When AlN (P63mc, wurtzite, direct, 5 K) is measured, the band gap is 6.28 eV.

When InAs (direct, 0 K) is measured, the band gap is 0.41 eV.

When SmB66 (thermal gap from intrinsic conductivity, electrical conductivity vs temperature) is measured, the band gap is 0.8 eV.

When ZnSe (film, MOCVD grown) is measured, the band gap is 2.67 eV.

Researchers measured SiO2 and found that its band gap is 8.95 eV.

Researchers measured Na2KSb (film, p-type, Cs-treated photocathode layer, approximate) and found that its band gap is 1.0 eV.

When TiO2 (P42/mnm, film, rutile, approximate) is measured, the band gap is 3.1 eV.

Researchers measured CuInSe2 (film, direct) and found that its band gap is 1.02 eV.

Researchers measured AgGaSe2 (I-42d, chalcopyrite, direct, A transition, wavelength-modulated reflectance, 300 K) and found that its band gap is 1.8 eV.

Researchers measured Ba4SiSb2Se11 (orthorhombic) and found that its band gap is 1.43 eV.

Researchers measured CdSe (hexagonal) and found that its band gap is 1.7 eV.

Researchers measured ZnGeP2 (chalcopyrite) and found that its band gap is 2.0 eV.

When TiO2 (P42/mnm, rutile, 10 K) is measured, the band gap is 3.05 eV.

Researchers measured CuInS2 (chalcopyrite, direct, rounded value) and found that its band gap is 1.5 eV.

When CuGaS2 (chalcopyrite) is measured, the band gap is 2.5 eV.

When AgNbO3 is measured, the band gap is 2.9 eV.

Researchers measured CuInTe2 (direct, electroreflectance, 77 K) and found that its band gap is 1.12 eV.

When RbF (Fm-3m, NaCl structure) is measured, the band gap is 10.35 eV.

When ReSi2 (film, indirect, phase may be ReSi1.75, optical absorption) is measured, the band gap is 0.12 eV.

When B12As2 (indirect) is measured, the band gap is 3.47 eV.

Researchers measured Si (thermal gap from slope of intrinsic conductivity, conductivity versus 1/T) and found that its band gap is 1.2 eV.

Researchers measured Te (thermal gap from intrinsic conductivity, temperature-dependent conductivity) and found that its band gap is 0.33 eV.

Researchers measured Si (300 K) and found that its band gap is 1.09 eV.

Researchers measured TlBr (indirect, 300 K) and found that its band gap is 2.68 eV.

When SrTiO3 (tausonite) is measured, the band gap is 3.4 eV.

When SbSeBr is measured, the band gap is 1.84 eV.

Researchers measured LaTiO3 (antiferromagnetic insulating state, below 125 K) and found that its band gap is 0.2 eV.

Researchers measured InSb (0 K value, 0 K) and found that its band gap is 0.24 eV.

Researchers measured AlP (indirect, X valley, 300 K) and found that its band gap is 2.49 eV.

When InP (F-43m, zincblende, direct, optical, 0 K) is measured, the band gap is 1.42 eV.

Researchers measured CsPb2.7Bi7.6Se14 and found that its band gap is 0.62 eV.

Researchers measured Cu2O (Pn-3m, cuprite, approximate, 300 K) and found that its band gap is 2.0 eV.